Laboratory data

Measurements on C (P63/mmc, graphite, AB stacked, derived from measured elastic constants) yield a bulk modulus of 35.8 GPa.
By experiment, one obtains for CuGaTe2 (I-42d, chalcopyrite) a bulk modulus of 44 GPa.
By experiment, one obtains for ZnF2 (P42/mnm, rutile, adiabatic, Hill average from single-crystal elastic constants, 296 K) a bulk modulus of 105.15 GPa.
Measurements on ReO3 (monoclinic) yield a bulk modulus of 96 GPa.
Measurements on BaCO3 (Pnma, witherite, 298 K) yield a bulk modulus of 50.4 GPa.
By experiment, one obtains for KBr (873 K) a bulk modulus of 11 GPa.
Measurements on KI (Fm-3m) yield a bulk modulus of 11.9 GPa.
Measurements on C (Fd-3m, diamond, adiabatic, 250.2 K) yield a bulk modulus of 443.4 GPa.
By experiment, one obtains for V (Im-3m, bcc) a bulk modulus of 160 GPa.
Measurements on La yield a bulk modulus of 22.6 GPa.
Measurements on Ti (P63/mmc, α (hcp)) yield a bulk modulus of 105.1 GPa.
By experiment, one obtains for KBr (zero-temperature value, 0 K) a bulk modulus of 17.6 GPa.
By experiment, one obtains for Cs (Im-3m, bcc) a bulk modulus of 2.1 GPa.
Measurements on AlSb (F-43m, zincblende) yield a bulk modulus of 55 GPa.
Measurements on Zn4Si2O7(OH)2(H2O) (hemimorphite, isothermal, pressure derivative fixed at 4) yield a bulk modulus of 70 GPa.
Measurements on Tl (P63/mmc, hcp) yield a bulk modulus of 35.92 GPa.
By experiment, one obtains for AgNO3 a bulk modulus of 28.8 GPa.
By experiment, one obtains for Mg0.88Fe0.12SiO3 (Pnma, powder, orthorhombic perovskite, isothermal, no pressure medium, 298 K) a bulk modulus of 266 GPa.
Measurements on Sn yield a bulk modulus of 50 GPa.
By experiment, one obtains for MoSi2 (I4/mmm, tetragonal, about 96% dense, 6.041 g/cc) a bulk modulus of 193.5 GPa.
Measurements on MgGeO3 (ilmenite structure, isothermal, pressure derivative assumed 4) yield a bulk modulus of 187 GPa.
By experiment, one obtains for Zn2Si2O6 (C2/c, clinopyroxene HT-C2/c) a bulk modulus of 75 GPa.
By experiment, one obtains for Fe2O3 (R-3c, corundum type, Birch-Murnaghan fit, K' fixed at 4) a bulk modulus of 225 GPa.
Measurements on Tm2O3 (293 K) yield a bulk modulus of 130 GPa.